Experiments find that NiSi (orthorhombic) has a unit cell of a = 5.62 Å, b = 5.18 Å, c = 3.34 Å.

Experiments find that Ir4Ge5 (P-4c2) has a unit cell of a = 5.615 Å, c = 18.308 Å.